By experiment, one obtains for In2O3 (cubic, direct) an optical gap of 2.8 eV.
Measurements on ZnS (film, SILAR-grown film, ultrasonic-assisted rinsing) yield an optical gap of 3.67 eV.
By experiment, one obtains for ZnO (film, deposited at 100 C, not annealed, spectroscopic ellipsometry) an optical gap of 3.19 eV.
Measurements on TiO2 (film, indirect, sintered compact film about 40 nm on FTO, Tauc plot) yield an optical gap of 3.34 eV.